Values from experiment

Measurements on Sr (298 K) yield a standard entropy of 56 J/(mol K). Measurements on CeNi5 (298.15 K) yield a standard entropy of 214 J/(mol K).